Experiment gives ScFe2 (P63/mmc, C14, for Fe) a hyperfine field of 24 T.
Experiments find that Fe (powder, α, crystalline phase in chemically reduced Fe-B powder, for Fe, 298 K) has a hyperfine field of 33 T.
Experiment gives FeV2O4 (spinel, B site, low-temperature tetragonal phase, for Fe, 18 K) a hyperfine field of 46 T.
Experiment gives Nd2Fe11.96Si2.04B (8j2 site, for Fe, 85 K) a hyperfine field of 32 T.